Measured properties

When SiC is measured, the linear thermal expansion coefficient is 4.3 10⁻⁶/K. When Si (700 K) is measured, the linear thermal expansion coefficient is 3.9 10⁻⁶/K. Researchers measured LaNiO3 (cubic cell) and found that its linear thermal expansion coefficient is 12.5 10⁻⁶/K. Researchers measured Pr0.5Sr0.5FeO3 (perovskite, temperature range not clearly stated) and found that its linear thermal expansion coefficient is 13.2 10⁻⁶/K. When SiO2 (amorphous, wet fused silica (Type III), 373 to 573 K) is measured, the linear thermal expansion coefficient is 0.58 10⁻⁶/K. Researchers measured CePO4 (P21/c, monazite, 473 K) and found that its linear thermal expansion coefficient is 9 10⁻⁶/K. Researchers measured Al2O3 (R-3c, corundum, along c, 773 K) and found that its linear thermal expansion coefficient is 8 10⁻⁶/K. When CaF2 (75 K) is measured, the linear thermal expansion coefficient is 4.8 10⁻⁶/K. When KGd(WO4)2 (monoclinic, along [001], 373 K) is measured, the linear thermal expansion coefficient is 8.5 10⁻⁶/K. Researchers measured LiF (283 K) and found that its linear thermal expansion coefficient is 32.9 10⁻⁶/K. Researchers measured Na (bcc, 273 to 373 K) and found that its linear thermal expansion coefficient is 72 10⁻⁶/K. When Ti4AlN3 (along a) is measured, the linear thermal expansion coefficient is 9.6 10⁻⁶/K. Researchers measured Si3N4 (ceramic, hot pressed, typical of literature values, 293 to 1273 K) and found that its linear thermal expansion coefficient is 3.3 10⁻⁶/K. When Si3N4 (ceramic, re-sintered reaction-bonded, 273 to 1673 K) is measured, the linear thermal expansion coefficient is 3.55 10⁻⁶/K. When CaAl4O7 (273 to 1123 K) is measured, the linear thermal expansion coefficient is 5 10⁻⁶/K. When Al22.667O28N4 (ALON, typical composition x = 1, 300 to 1173 K) is measured, the linear thermal expansion coefficient is 7.8 10⁻⁶/K. When TaB2 (1300 to 2300 K) is measured, the linear thermal expansion coefficient is 8.8 10⁻⁶/K. Researchers measured Cu2GeS3 (high-temperature phase, 300 K) and found that its linear thermal expansion coefficient is 7.2 10⁻⁶/K. When Gd (averaged over directions, 1000 K) is measured, the linear thermal expansion coefficient is 11.2 10⁻⁶/K. Researchers measured MgAl2O4 (Fd-3m, ceramic, spinel, 303 to 1173 K) and found that its linear thermal expansion coefficient is 8 10⁻⁶/K. When Al2O3 (ceramic, porous ceramic, 298 to 1273 K) is measured, the linear thermal expansion coefficient is 8.8 10⁻⁶/K. When Al2O3 (ceramic, 99.9% purity, 313 to 1073 K) is measured, the linear thermal expansion coefficient is 8 10⁻⁶/K. Researchers measured ZrO2 (polycrystal, monoclinic, 293 K) and found that its linear thermal expansion coefficient is 8.8 10⁻⁶/K. Researchers measured SiO2 (quartz, in the basal plane) and found that its linear thermal expansion coefficient is 13.5 10⁻⁶/K.